Reported measurements

TbCo3FeB | lab-measured | Curie temperature 699 K
Fe0.20Ni0.80 (cubic) | lab-measured | Curie temperature 843 K
U3Cu3Sb4 (I-43d, polycrystal, Y3Au3Sb4 type) | lab-measured | Curie temperature 91 K
La0.67Pb0.33MnO3 (ceramic) | lab-measured | Curie temperature 347 K
BaIrO3 (5H) | lab-measured | Curie temperature 50 K
SmCo1.4Cu3.6 | lab-measured | Curie temperature 220 K
Nd0.67Ba0.33MnO3 | lab-measured | Curie temperature 145 K
HoRh4B4 | lab-measured | Curie temperature 6.9 K
EuO (Fm-3m, NaCl type) | lab-measured | Curie temperature 69 K
FeGe (P213, cubic B20) | lab-measured | Curie temperature 276 K
Gd0.42Dy0.58 (apparent) | lab-measured | Curie temperature 203 K
La0.8Ca0.2MnO3 | lab-measured | Curie temperature 230 K